Values from experiment

composition, source, refractive index
"Pb5(VO4)3Cl (vanadinite, red light, in the basal plane)", measured, 2.354
"AlPO4 (at 589 nm, rhombohedral, in the basal plane, 298 K)", measured, 1.5247
"SnO2 (at 589 nm, cassiterite, single value)", measured, 2
"PbTe (rock salt, 300 K)", measured, 5.7
W (at 619.9 nm), measured, 3.6
CaSO4(H2O)2 (visible light), measured, 1.525
"MgAl2O4 (at 589 nm, spinel, natural gem)", measured, 1.717
"KSr2Nb5O15 (tungsten bronze, in the basal plane)", measured, 2.25
"Cs2SeO4 (at 671 nm, least principal value)", measured, 1.595
"Ca2Pb3(AsO4)3Cl (P63/m, at 589 nm, hedyphane, natural Sr-bearing sample, along c)", measured, 2.01
KCl (at 8250.5 nm), measured, 1.4627
"RbClO3 (R3m, at 589 nm, in the basal plane)", measured, 1.572
"CdHg(SCN)4 (at 1060 nm, in the basal plane, 300 K)", measured, 1.924
"CuFe4(OH)2(SO4)6(H2O)20 (at 589 nm, greatest principal value)", measured, 1.62
"KAlSi3O8 (at 589 nm, feldspar, end member of Rb-K series, greatest principal value)", measured, 1.523
"Mn3(OH)2(B(OH)4)(PO4) (Pnma, at 589 nm, seamanite, least principal value)", measured, 1.64